composition & method & unit cell \\
\hline
CaCO3 (aragonite) & experiment & a = 4.95 Å, b = 7.95 Å, c = 5.73 Å \\
Sr(Fe0.5Mo0.5)O3 (perovskite, (NH4)3FeF6 type) & experiment & a = 7.89 Å \\